Experimental results

formula & method & Schottky barrier for electrons [eV] \\
\hline
SiC (P63mc, film, (0001) face, 4H, effective barrier, n-type epilayer, ideality factor 1.1, with Ni, 600 K) & experiment & 2.1 \\
CdP2 (2e+16 carriers per cm³, n-type, metal deposited in vacuum, cleaved surface, with Au) & experiment & 1.17 \\
SiC (P63mc, (000-1) face, 6H, n-type, C face, with Ni, 300 K) & experiment & 1.68 \\
Ge (n-type; average where reported values spread, with Cu, 300 K) & experiment & 0.5 \\
InP (n-type, vacuum-cleaved surface, with Ag, 300 K) & experiment & 0.57 \\
GaN (n-type, NH3 vapor cleaned, with Ag) & experiment & 0.6 \\
Si (silicide film grown in ultrahigh vacuum, with ErSi1.7) & experiment & 0.28 \\
CdTe (with Au, 300 K) & experiment & 0.71 \\
Si (with WSi2) & experiment & 0.65 \\
GaAs (n-type; average where reported values spread, with Fe, 300 K) & experiment & 0.84 \\
Si (reacted at 356 C, Ni2Si over NiSi, with NiSi) & experiment & 0.7 \\
Si ((111) face, n-type, epitaxial mixed A+B orientation, with NiSi2) & experiment & 0.66 \\
GaAs (n-type FET gate junction, barrier taken as V_B/n in fit with ideality factor n, with Al, 81 K) & experiment & 0.81 \\
Si (n-type, with Al) & experiment & 0.7 \\
CdTe (n-type, chemically etched (Br in methanol) surface, approximate, with Fe) & experiment & 0.7 \\
GaAs (n-type, highest reported value, with Ag, 300 K) & experiment & 1.03 \\